Reported measurements

[experimental] NiSi2 (Fm-3m, CaF2 type): resistivity = 34 μΩ cm
[experimental] HfC (Fm-3m, NaCl type, sample may be porous (about 80% dense), 80 K): resistivity = 41 μΩ cm
[experimental] NbGe2 (77 K): resistivity = 31 μΩ cm
[experimental] Pt0.678Rh0.322 (annealed): resistivity = 20 μΩ cm